## ZrO2 (monoclinic)
Experimental results
density: 5.7 g/cm³

## Nb2PC (P63/mmc, theoretical density from lattice parameters)
Experimental results
density: 7.1 g/cm³

## CoAs2 (deformed marcasite, 299 K)
Experimental results
density: 7.5 g/cm³

## BaPbO3 (perovskite type)
Experimental results
density: 8.4 g/cm³

## Sc2S3
Experimental results
density: 2.9 g/cm³

## InP (F-43m, zincblende, 1200 K)
Experimental results
density: 4.7 g/cm³

## NiS (millerite)
Experimental results
density: 5.5 g/cm³

## W (metal fibre)
Experimental results
density: 19 g/cm³